According to lab measurements, MgO (Fm-3m, rock-salt, 293 K) has an elastic constant C11 of 289.2 GPa. According to lab measurements, NaCl (Fm-3m, rocksalt, adiabatic, 200 K) has an elastic constant C11 of 53.3 GPa.